## Nd0.7Ca0.3Mn0.95Fe0.05O3 (Pnma, polycrystal, orthorhombic perovskite, relative to metallic Fe at room temperature, for Fe, 298 K)
Measured results
isomer shift: 0.33 mm/s

## FeGe (P213, cubic B20 (FeSi type), relative to iron, for Fe, 80 K)
Measured results
isomer shift: 0.61 mm/s

## Fe7Se8 (relative to metallic iron, all sites, 3c and 4c superstructures, for Fe, 77 K)
Measured results
isomer shift: 0.86 mm/s

## Fe(OH)2 (against metallic Fe, for Fe, 95 K)
Measured results
isomer shift: 1.36 mm/s

## Np (α, 237Np, site II, against NpO2, for Np, 4.2 K)
Measured results
isomer shift: -0.7 mm/s